[measured] Fe3C (Pnma, cementite, orthorhombic, 300 K): transverse speed of sound = 3050 m/s
[measured] Zn3As2 (polycrystal): transverse speed of sound = 2015 m/s